Experimental results

[measured] (NH4)2S2O6 (K1_1 type): unit cell = a = 10.13 Å, c = 6.43 Å
[measured] Li2CdGeS4 (orthorhombic): unit cell = a = 7.737 Å, b = 6.85 Å, c = 6.369 Å
[measured] PbLi(PO3)3: unit cell = a = 7.245 Å, b = 7.409 Å, c = 6.795 Å
[measured] Na6Ti5(Si6O17)2O(OH)4(H2O)11 (zorite): unit cell = a = 23.24 Å, b = 7.24 Å, c = 6.95 Å
[measured] BaO (stoichiometric, 298 K): unit cell = a = 5.539 Å
[measured] CaCuAlSi2O6(OH)3 (papagoite): unit cell = a = 12.91 Å, b = 11.48 Å, c = 4.69 Å
[measured] NiSe (β, hP4): unit cell = a = 3.66 Å
[measured] Bi0.9Sb0.1CuNiS3 (mückeite): unit cell = a = 7.514 Å, b = 12.557 Å, c = 4.888 Å
[measured] UO2(NO3)2(H2O)6: unit cell = b = 8.02 Å
[measured] CrB4: unit cell = a = 4.744 Å, b = 5.477 Å, c = 2.866 Å
[measured] Pd (cubic, 300 K): unit cell = a = 3.881 Å
[measured] Ni2Ge (P63/mmc, NiAs type): unit cell = a = 3.95 Å, c = 5.04 Å
[measured] AmF4 (ZrF4 type): unit cell = a = 12.49 Å, b = 10.47 Å, c = 8.19 Å
[measured] BaFe1.85Cr0.15As2 (I4/mmm, powder, ThCr2Si2 type, tetragonal, 298 K): unit cell = a = 3.962 Å, c = 13.173 Å
[measured] NaCl (calibration standard value): unit cell = a = 5.64 Å
[measured] WOCl2Br2: unit cell = a = 8.78 Å, c = 3.94 Å